Reported measurements

[measured] HgTe (4 to 100 K): hole mass = 0.3 m_e
[measured] HgTe (from low-temperature measurements): hole mass = 0.42 m_e
[measured] InSb (cubic, light holes): hole mass = 0.016 m_e
[measured] Mg2Pb (Fm-3m, antifluorite, averaged value, semimetal, perpendicular to 111, heavy holes): hole mass = 0.45 m_e
[measured] Si (average over directions, heavy holes): hole mass = 0.5 m_e
[measured] InAs (averaged): hole mass = 0.4 m_e
[measured] CdS (P63mc, wurtzite, top valence band (Γ9), approximate, along c): hole mass = 5 m_e
[measured] PtSb2 (Pa-3, cubic, first perpendicular ellipsoid mass, transverse): hole mass = 0.098 m_e